According to lab measurements, UOBr2 (298 K) has a heat capacity of 23.41 cal/(mol K). In the laboratory, In (273 to 291 K) shows a heat capacity of 6.5 cal/(mol K). In the laboratory, K2Cr2(SO4)4(H2O)24 (292 to 324 K) shows a heat capacity of 324 cal/(mol K). According to lab measurements, Fe(OH)3 (precipitated, 298 K) has a heat capacity of 24.3 cal/(mol K). According to lab measurements, Si (amorphous, mean over a temperature interval centred on T, 300 K) has a heat capacity of 5.08 cal/(mol K). In the laboratory, MnTe (298 K) shows a heat capacity of 17.49 cal/(mol K). According to lab measurements, MgB2 (293 K) has a heat capacity of 11.43 cal/(mol K). According to lab measurements, C (P63/mmc, graphite, 298 K) has a heat capacity of 2 cal/(mol K).